CsAl(SO4)2(H2O)12 by measurement -> refractive index 1.5
Ga0.40In0.60P0.15As0.85 (F-43m, at 1650 nm, zincblende) by measurement -> refractive index 3.5
Mg16Fe4(SiO4)10 (at 589 nm, olivine, greatest principal value) by measurement -> refractive index 1.7
Tl3AsSe3 (at 11000 nm, in the basal plane) by measurement -> refractive index 3.3